formula & method & refractive index \\
\hline
Pb3MnH(AsO3)3 (at 589 nm, trigonite) & experiment & 2.1 \\
KNaCaY2Si6O12(OH)10(H2O)4 (at 589 nm, ashcroftine, in the basal plane) & experiment & 1.536 \\
Y3Al5O12 (Ia-3d, at 1833 nm, garnet, approximate, 1% Nd-doped, at laser wavelength) & experiment & 1.8 \\
Mg2Al4Si5O18 (at 589 nm, cordierite, single value listed) & experiment & 1.55 \\
NaKMn(Si2O5)2 (at 589 nm, greatest principal value) & experiment & 1.557 \\
Mg3Si2O5(OH)4 (at 589 nm, antigorite, natural mineral (bastite), least principal value) & experiment & 1.56 \\
Ba2NaNb5O15 (at 532 nm, least principal value, 293 K) & experiment & 2.25 \\
LiB3O5 (at 1060 nm, middle principal value, 298 K) & experiment & 1.5907 \\
PbSeO3 (P21/m, at 589 nm, molybdomenite, least principal value) & experiment & 2.12 \\
NaMg3Cr6(BO3)3Si6O18(OH)4 (at 589 nm, chromdravite (tourmaline), along c) & experiment & 1.772 \\
CaTiSiO5 (at 589 nm, sphene, middle principal value) & experiment & 1.95 \\
Zr(SO4)2(H2O)4 (Fddd, at 589 nm, least principal value) & experiment & 1.618 \\
KCl (at 10000 nm) & experiment & 1.45 \\
LiNbO3 (at 632.82 nm, grown from congruent melt, Li/Nb = 0.946, in the basal plane, 293 K) & experiment & 2.2865 \\
NaAlSi3O8 (at 589 nm, high-temperature albite, middle principal value) & experiment & 1.532 \\
SrCl2(H2O)6 (at 589 nm, anisotropic crystal) & experiment & 1.5364 \\